Measured properties

[experimental] BaAl2O4 (hexagonal, subcell; superstructure doubles a): unit cell = a = 5.218 Å
[experimental] MoO2Cl2(POCl3): unit cell = a = 8.413 Å, b = 15.395 Å, c = 15.595 Å
[experimental] Na3NpF8 (I4/mmm, tetragonal): unit cell = a = 5.41 Å, c = 10.89 Å
[experimental] PuB4 (tetragonal): unit cell = a = 7.1 Å, c = 4.014 Å
[experimental] Nb0.494Zr0.277Mo0.229 (Im-3m, polycrystal, bcc β solid solution, quenched): unit cell = a = 3.292 Å
[experimental] PrCl3(H2O)7 (triclinic): unit cell = a = 8.2 Å, b = 9 Å, c = 8 Å
[experimental] Y2Co17 (rhombohedral): unit cell = a = 8.344 Å, c = 12.19 Å
[experimental] Ge (p-type, net acceptors 3e16 cm-3): unit cell = a = 5.657 Å
[experimental] Na2Mn3Cl8 (R-3m, powder, 300 K): unit cell = a = 7.456 Å, c = 19.591 Å
[experimental] Bi0.48La0.02Na0.5TiO3 (ceramic, perovskite, rhombohedral, pseudocubic cell, 298 K): unit cell = a = 3.922 Å
[experimental] PbNd3N (Pm-3m, cubic antiperovskite): unit cell = a = 5.067 Å
[experimental] La (Im-3m, γ, bcc, phase stable above 868 C): unit cell = a = 4.26 Å